PtAs2 is known to have a bandgap of 0.5 eV.

ZnSiAs2 is a semiconductor. Its bandgap is around 1.7 eV.